Laboratory data

ZnS (P63mc, at 1548 nm, α, d33) | measured | second-harmonic coefficient 9 pm/V
CdSe (at 10600 nm, d33) | measured | second-harmonic coefficient 36 pm/V
HgS (at 10600 nm, trigonal (32), d11) | measured | second-harmonic coefficient 50.3 pm/V
HgGa2S4 (at 1064 nm, d31, absolute value, relative to d36 of HgGa2S4) | measured | second-harmonic coefficient 8.1 pm/V
LiNbO3 (at 1313 nm, d33, congruent composition) | measured | second-harmonic coefficient 19.5 pm/V
CsTiOAsO4 (at 1064 nm, d32, absolute value) | measured | second-harmonic coefficient 3.4 pm/V
KTiOAsO4 (at 1064 nm, orthorhombic, d32) | measured | second-harmonic coefficient 4.2 pm/V
LiNbO3 (at 1060 nm, d24) | measured | second-harmonic coefficient -5.5 pm/V
BaTiO3 (at 1064 nm, d33, 4mm phase) | measured | second-harmonic coefficient 6.8 pm/V
NH4H2PO4 (at 1058.2 nm, d36) | measured | second-harmonic coefficient 0.41 pm/V
KNbO3 (at 1064 nm, d31) | measured | second-harmonic coefficient 10.8 pm/V
Te (at 10600 nm, trigonal (32), d11) | measured | second-harmonic coefficient 649 pm/V
LiNbO3 (at 1313 nm, d31, absolute value, 5 mol% MgO-doped) | measured | second-harmonic coefficient 3.4 pm/V
K2La(NO3)5(H2O)2 (at 1064 nm, orthorhombic, d33) | measured | second-harmonic coefficient 0.13 pm/V
LiIO3 (at 1060 nm, d31) | measured | second-harmonic coefficient 5 pm/V
KNbO3 (at 1064 nm, d33, relative to quartz d11 = 0.3 pm/V) | measured | second-harmonic coefficient 19.5 pm/V
GaAs (at 844 nm, cubic, d14) | measured | second-harmonic coefficient 137 pm/V
PbNb4O11 (at 1064.2 nm, d32) | measured | second-harmonic coefficient 6.68 pm/V
MgBaF4 (at 1064 nm, d33, relative to d11 of SiO2) | measured | second-harmonic coefficient 0.015 pm/V
Pb5Ge3O11 (at 1064 nm, d31) | measured | second-harmonic coefficient 0.51 pm/V
K2S2O6 (at 694.3 nm, trigonal, d11) | measured | second-harmonic coefficient 0.087 pm/V
YCa4O(BO3)3 (d31) | measured | second-harmonic coefficient 0.41 pm/V
KH2PO4 (d36) | measured | second-harmonic coefficient 0.41 pm/V
KH2PO4 (at 694.3 nm, orthorhombic, d24, phase below -150 C) | measured | second-harmonic coefficient 0.38 pm/V